{"formula": "La0.4Ca0.6MnO3 (perovskite, CE type, 71% of Mn as Mn4+)", "source": "measured", "magnetic order": "antiferromagnetic"}
{"formula": "IrRb2Cl6", "source": "measured", "magnetic order": "antiferromagnetic"}
{"formula": "FeOOH (goethite, with weak parasitic ferromagnetism)", "source": "measured", "magnetic order": "antiferromagnetic"}
{"formula": "CeS1.39 (I-43d, Th3P4 type)", "source": "measured", "magnetic order": "ferromagnetic"}